SrOs₄As₁₂ is a metal (E_g = 0 eV).

ZnSnAs₂ is a semiconductor with a bandgap of 0.7 eV.